Experimental results

## Al (fcc, 99.996% purity)
Measured results
melting point: 933 K

## LiI(H2O)3
Measured results
melting point: 346 K

## Pd2Si
Measured results
melting point: 1670 K

## Ag2Se
Measured results
melting point: 1170 K

## Zn2GeO4 (rhombohedral)
Measured results
melting point: 1760 K

## TlCl (cubic)
Measured results
melting point: 702 K

## TcF5
Measured results
melting point: 323 K

## BBr3
Measured results
melting point: 228 K

## WF6 (cubic)
Measured results
melting point: 275 K

## Zr (β)
Measured results
melting point: 2130 K

## TbB12 (incongruent)
Measured results
melting point: 2470 K

## CdGeAs2
Measured results
melting point: 933 K